Laboratory data

## Ni(NO3)2(H2O)6 (least principal value)
Experimental results
refractive index: 1.47

## TeO2 (paratellurite)
Experimental results
refractive index: 2.41